Experiment gives MgO (approximate) a band gap of 7.7 eV. Experiments find that FeSb2 has a band gap of 0.1 eV. Experiments find that K4Sn3Ge3S14 (monoclinic) has a band gap of 2.5 eV. Experiments find that LiGaGe2Se6 (orthorhombic) has a band gap of 2.4 eV. Experiments find that Ag2Se (β) has a band gap of 0.1 eV. Experiments find that InSb (extrapolated to zero carrier density, photoluminescence, 2 K) has a band gap of 0.2 eV. Experiments find that Cu2O (300 K) has a band gap of 2.0 eV. Experiments find that PbSe (295 K) has a band gap of 0.3 eV. Experiments find that ZnSb has a band gap of 0.6 eV. Experiments find that Si (amorphous, film, hydrogenated a-Si:H, solar-cell material) has a band gap of 1.7 eV. Experiment gives ZnSiP2 (I-42d, pseudodirect or indirect, weak, E perpendicular to c, possibly defect-related, absorption, 77 K) a band gap of 2.1 eV. Experiments find that BiOCl (approximate value) has a band gap of 3.2 eV. Experiments find that NiO (Fm-3m, rocksalt) has a band gap of 4.2 eV. Experiments find that Ga2O3 (C2/m, β, approximate value) has a band gap of 4.9 eV. Experiments find that FeSi2 (Cmce, film, β, from electrical measurements) has a band gap of 0.8 eV. Experiments find that Fe2O3 (γ) has a band gap of 2.2 eV. Experiment gives CdTe (direct, optical band gap) a band gap of 1.5 eV. Experiments find that InAs (zincblende, direct, 0 K) has a band gap of 0.4 eV. Experiments find that HfO2 (film, anodic passive film) has a band gap of 5.1 eV. Experiments find that Cs4CuSb2Cl12 (2D triple-layered perovskite, direct) has a band gap of 1.0 eV. Experiments find that SiC (F-43m, 3C, indirect, exciton energy gap, free-exciton binding energy not added, low temperature, optical absorption and luminescence) has a band gap of 2.4 eV. Experiment gives Cu2Sn3S7 a band gap of 0.9 eV. Experiment gives SrCdGeSe4 (orthorhombic) a band gap of 1.9 eV. Experiments find that GaSb (298 K) has a band gap of 0.7 eV.